When Sm0.1Co4Sb12 (filled skutterudite, nominal filling, 2.6% void occupancy found, calorimetric) is measured, the Debye temperature is 292 K. When HgI2 (tetragonal, Hill average from single-crystal constants, elastic, 293 K) is measured, the Debye temperature is 94 K.